Experiment gives Cu2O (Pn-3m, cuprite, bare mass after polaron correction, light holes) a hole mass of 0.56 m_e.
Experiments find that PbS (Fm-3m, NaCl type, density-of-states, single valley) has a hole mass of 0.084 m_e.
Experiment gives Ge (light holes, 4 K) a hole mass of 0.043 m_e.
Experiment gives PbSe (valence band edge, single ellipsoid, units of m0, longitudinal) a hole mass of 0.068 m_e.
Experiment gives CuCl (from exciton reduced and total masses) a hole mass of 1.8 m_e.
Experiments find that GaAs (F-43m, zincblende, split-off, averaged) has a hole mass of 0.15 m_e.
Experiments find that Si (heavy holes, 4.2 K) has a hole mass of 0.537 m_e.
Experiment gives Bi2Te3 (band curvature mass, approximate, transverse) a hole mass of 0.045 m_e.